[lab-measured] Sr (enthalpy of atomisation at 298 K, 298 K): cohesive energy = 39.5 kcal/mol
[lab-measured] Te (sublimation enthalpy at 298 K, 298 K): cohesive energy = 47.6 kcal/mol
[lab-measured] NaBr: cohesive energy = 138.6 kcal/mol
[lab-measured] Cs (bcc, sublimation heat at 0 K, 0 K): cohesive energy = 18.8 kcal/mol
[lab-measured] Re (heat of atomization at 25 C, 298 K): cohesive energy = 187 kcal/mol
[lab-measured] Ti (sublimation enthalpy at 25 C, 298 K): cohesive energy = 111.57 kcal/mol
[lab-measured] Ru (P63/mmc, A3, heat of sublimation at 298 K, 298 K): cohesive energy = 155.7 kcal/mol
[lab-measured] ZnS: cohesive energy = 147 kcal/mol
[lab-measured] Y (enthalpy of formation of gaseous atoms at 298 K, 298 K): cohesive energy = 101.5 kcal/mol
[lab-measured] SrS (0 K): cohesive energy = 212 kcal/mol
[lab-measured] Ni (sublimation enthalpy, recommended value, 298 K): cohesive energy = 102.67 kcal/mol
[lab-measured] SnI2 (298 K): cohesive energy = 168 kcal/mol
[lab-measured] Ce (γ): cohesive energy = 97.9 kcal/mol
[lab-measured] Au (sublimation enthalpy at 298 K, 298 K): cohesive energy = 90.5 kcal/mol
[lab-measured] Rb (Im-3m, bcc, atomization enthalpy at 298 K, 298 K): cohesive energy = 20 kcal/mol
[lab-measured] Be (enthalpy of atomisation at 298 K, 298 K): cohesive energy = 78.3 kcal/mol
[lab-measured] Re (P63/mmc, hcp, atomization enthalpy at 298 K, 298 K): cohesive energy = 186 kcal/mol
[lab-measured] Sn (enthalpy of formation of gaseous atoms, 298 K): cohesive energy = 72 kcal/mol
[lab-measured] Ce (enthalpy of sublimation at 298 K, 298 K): cohesive energy = 99.3 kcal/mol
[lab-measured] U (sublimation enthalpy at 298 K, 298 K): cohesive energy = 126.3 kcal/mol
[lab-measured] Sn (enthalpy of vaporization to atoms at 298 K, 298 K): cohesive energy = 72.2 kcal/mol
[lab-measured] Mn (enthalpy of atomization): cohesive energy = 67 kcal/mol
[lab-measured] K (sublimation energy of the metal): cohesive energy = 21.7 kcal/mol
[lab-measured] Cs2O (CdI2 type): cohesive energy = 173 kcal/mol